HgS (F-43m, zinc blende) was studied experimentally, and its gap (negative if inverted) equals -0.2 eV.
HgTe (semimetal, band overlap, 0 K) was studied experimentally, and its gap (negative if inverted) equals -0.3 eV.